Al2O3 (R-3c, sapphire, lightly Ti3+-doped laser crystal) was studied experimentally, and its density equals 4 g/cm³. NaCl (given as specific gravity) was studied experimentally, and its density equals 2.2 g/cm³. W2C (hexagonal densely packed) was studied experimentally, and its density equals 17 g/cm³. NaAlSi3O8 (albite, triclinic) was studied experimentally, and its density equals 2.6 g/cm³. As measured, Fe0.904Ni0.096 (initial density of shock samples) is found to have a density of 7.9 g/cm³. As measured, Ni (99.95% pure) is found to have a density of 8.9 g/cm³. BaCO3 (Pnma, witherite (aragonite type), calculated from X-ray cell) was studied experimentally, and its density equals 4.3 g/cm³. As measured, VS4 (patronite) is found to have a density of 2.8 g/cm³. As measured, SnBi4Te4 (trigonal, calculated from X-ray lattice parameters) is found to have a density of 8.1 g/cm³. As measured, GaN (wurtzite) is found to have a density of 6.2 g/cm³. W (polycrystal, drawn wire) was studied experimentally, and its density equals 19 g/cm³. As measured, BaCO3 (Pnma, witherite, calculated from unit cell) is found to have a density of 4.3 g/cm³. Fe0.85Si0.15 (298 K) was studied experimentally, and its density equals 7.4 g/cm³. As measured, SnS2 (specific gravity relative to water) is found to have a density of 4.6 g/cm³. As measured, H2O (C2/c, ice V, 98 K) is found to have a density of 1.2 g/cm³. As measured, Al5(CO3)(OH)13(H2O)5 (scarbroite, calculated from X-ray cell) is found to have a density of 2 g/cm³.